Values from experiment

[measured] GaAs0.6P0.4: band gap = 1.91 eV
[measured] InAs (bulk): band gap = 0.35 eV
[measured] PbTe (approximate value): band gap = 0.33 eV
[measured] Cs2TiBr6 (quasi-direct): band gap = 1.8 eV
[measured] Cs2SnCl6 (cubic): band gap = 3.9 eV
[measured] MoO3 (α, orthorhombic, bulk, approximate value): band gap = 3.0 eV
[measured] Si (indirect, absorption edge, 298 K): band gap = 1.12 eV
[measured] Bi2InTaO7: band gap = 2.81 eV